Measured properties

Experiment gives SiC (film, 5e+15 carriers per cm³, n-type epilayer, edge-terminated implanted pn-diode, 13 um layer, 1800 V, along c) a breakdown field of 2.1 MV/cm. Experiments find that SiC (intrinsic material, 298 K) has a breakdown field of 3 MV/cm. Experiments find that SiC (P63mc, 6H, in the basal plane, 298 K) has a breakdown field of 1.7 MV/cm. Experiment gives SrTiO3 a breakdown field of 0.08 MV/cm. Experiments find that GaAs (F-43m, zincblende, 300 K) has a breakdown field of 0.4 MV/cm. Experiments find that ZrO2 (film, reactively sputtered) has a breakdown field of 4 MV/cm. Experiments find that HfO2 (film, 10 nm thick film, 298 K) has a breakdown field of 6.5 MV/cm. Experiments find that TiO2 (film, anodic oxide) has a breakdown field of 1 MV/cm. Experiments find that Si (low doping, below 1e15 cm-3) has a breakdown field of 0.37 MV/cm. Experiments find that GaAs (avalanche, doped, doping level misprinted in source, 298 K) has a breakdown field of 0.42 MV/cm. Experiments find that Al2O3 (ceramic, hR10, >99% purity) has a breakdown field of 0.35 MV/cm. Experiment gives Ta2O5 (film, film with permittivity 19) a breakdown field of 6 MV/cm. Experiment gives MgAl2O4 (ceramic, spinel) a breakdown field of 0.119 MV/cm. Experiments find that NaBiSrLaKBaTi6O18 (ceramic, high-entropy relaxor ceramic, energy-storage test) has a breakdown field of 0.65 MV/cm. Experiment gives SiO2 (quartz) a breakdown field of 0.4 MV/cm. Experiments find that Y3Al5O12 (garnet, optical-frequency field, bulk, uncertain up to 50%) has a breakdown field of 9.8 MV/cm. Experiments find that PbZrO3 (polycrystal, dc, 0.016 cm thick, 293 K) has a breakdown field of 0.079 MV/cm. Experiment gives GaN (approximate value) a breakdown field of 3.5 MV/cm. Experiments find that SiO1.11N0.455 (amorphous, film) has a breakdown field of 10 MV/cm. Experiment gives Ba0.88Bi0.12Mg0.06Ti0.94O3 (film, average breakdown strength, chemical solution deposited) a breakdown field of 2.08 MV/cm. Experiments find that Al2O3 (ceramic, ac, 6.35 mm thick, 99.9 wt% pure, 298 K) has a breakdown field of 0.094 MV/cm. Experiments find that Gd2O3 (film, 45 A thick epitaxial film on GaAs) has a breakdown field of 10 MV/cm. Experiment gives SiO2 (film, thermally grown film) a breakdown field of 10 MV/cm. Experiments find that GaAs (film, low-temperature grown) has a breakdown field of 0.5 MV/cm. Experiment gives Al2O3 (R-3c, corundum) a breakdown field of 0.1 MV/cm. Experiment gives SiO2 (amorphous, film, approximate, best samples, thermal oxide grown on β-SiC) a breakdown field of 8 MV/cm. Experiment gives KCl (d.c., graphite anode, electrolytic cathode, mean, 293 K) a breakdown field of 1.17 MV/cm. Experiments find that NaCl (along [100], 300 K) has a breakdown field of 1.5 MV/cm. Experiment gives ZrO2 (ceramic) a breakdown field of 0.114 MV/cm. Experiments find that KCl (optical-frequency field of CO2 laser, not d.c.) has a breakdown field of 1.39 MV/cm. Experiments find that Gd2O3 (film, epitaxial 700 A film on GaN, leakage through dislocations) has a breakdown field of 0.3 MV/cm. Experiment gives Si (donor doping 5e15 cm-3) a breakdown field of 0.3 MV/cm.